Experimental results

composition, source, transition pressure [GPa]
"HgTe (to NaCl type, coordination 6)", experimental, 8.1
"ZnTe (F-43m, zincblende, to cinnabar)", experimental, 9.5
"Ge (oC16-Si type, to hcp (hP2-Mg); lower stability limit of new phase, 298 K)", experimental, 160
"AgNO3 (I-II phase boundary, 425 K)", experimental, 0.1
"AgNO3 (I-II transition, 330 K)", experimental, 0.88
"SnO2 (P42/mnm, rutile type, to CaF2 type)", experimental, 20
"Bi (I, to Bi II, 298 K)", experimental, 2.5
NH4SCN (299 K), experimental, 0.2